Values from experiment

Ni(OH)3 (precipitate, 298 K) by measurement -> formation enthalpy -669 kJ/mol
NaF (298 K) by measurement -> formation enthalpy -575 kJ/mol
CNI (298.15 K) by measurement -> formation enthalpy 166.1 kJ/mol
FeCr2O4 (298 K) by measurement -> formation enthalpy -1446 kJ/mol
NH4NO3 (orthorhombic, 298 K) by measurement -> formation enthalpy -365.6 kJ/mol
HfC by measurement -> formation enthalpy -218.8 kJ/mol
PuH2 (298 K) by measurement -> formation enthalpy -172 kJ/mol
MnF2 (298 K) by measurement -> formation enthalpy -795.5 kJ/mol
CeO2 (298 K) by measurement -> formation enthalpy -1089.9 kJ/mol
U3As4 (298 K) by measurement -> formation enthalpy -720 kJ/mol
MgTiO3 (298 K) by measurement -> formation enthalpy -1571.1 kJ/mol
ZnS (P63mc, wurtzite, 300 K) by measurement -> formation enthalpy -206 kJ/mol